formula, source, superconducting temperature [K]
ZrIr2 (Laves), lab-measured, 4.1
"Bi2Sr2CaCu2O8 (film, Bi-2212, onset, oxygen-excess (8+delta), electrodeposited on Ag, sintered at 810 C in air, before O2 anneal, approximate)", lab-measured, 87
Nb0.75Ti0.25 (disordered solid solution), lab-measured, 10
BiPd (α), lab-measured, 3.8